Experimental results

When CdS (film, sintered screen-printed layer) is measured, the band gap is 2.4 eV.